- Fe3O4 (powder, magnetite, A site, for Fe, 150 K): hyperfine field (measured) 508 kOe
- Gd (P63/mmc, hcp, for Gd, 4.2 K): hyperfine field (measured) 373 kOe
- Ni2MnSn (average field at the Z site, for Sn, 100 K): hyperfine field (measured) 87 kOe
- CuFe2O4 (tetragonal, octahedral B site, for Fe, 300 K): hyperfine field (measured) 514 kOe